Experiments find that Ga0.62In0.38P (4e+16 carriers per cm³, n-type, S-doped, Hall, 300 K) has an electron mobility of 550 cm²/(V s).
Experiment gives SiC (P63mc, 4H, along c) an electron mobility of 1000 cm²/(V s).
Experiments find that GaAs (high purity, 300 K) has an electron mobility of 8500 cm²/(V s).
Experiments find that SnO2 (film, 1e+21 carriers per cm³, F-doped, sprayed film, Hall) has an electron mobility of 10 cm²/(V s).